Laboratory data

- NaTe3: formation enthalpy (experimental) -210.6 kJ/mol
- Ti5Si3 (298 K): formation enthalpy (experimental) -580.3 kJ/mol
- AlOOH (boehmite, 298 K): formation enthalpy (experimental) -1000 kJ/mol
- NaBF3(OH) (298 K): formation enthalpy (experimental) -1754 kJ/mol
- ScCl3(H2O)6 (298 K): formation enthalpy (experimental) -2798.7 kJ/mol
- Ca4Al2(SO4)(OH)12(H2O)10 (AFm, 298 K): formation enthalpy (experimental) -9930.5 kJ/mol
- AlAu (β): formation enthalpy (experimental) -77.4 kJ/mol
- CdTe (F-43m, zincblende, 300 K): formation enthalpy (experimental) -100.8 kJ/mol
- LiNO3 (298 K): formation enthalpy (experimental) -481.58 kJ/mol
- Ca3(PO4)2 (β, 298 K): formation enthalpy (experimental) -4136 kJ/mol
- HgCl (tetragonal, 298 K): formation enthalpy (experimental) -132.6 kJ/mol
- CeBr3 (298 K): formation enthalpy (experimental) -891.4 kJ/mol
- ZnSiO3: formation enthalpy (experimental) -1262 kJ/mol
- MnSe: formation enthalpy (experimental) -178 kJ/mol
- W2B5 (Mo2B5 type, hexagonal D8h, nominal formula, boron-deficient W2B5-x, 298 K): formation enthalpy (experimental) -192.5 kJ/mol
- Pr2O3 (298 K): formation enthalpy (experimental) -1820 kJ/mol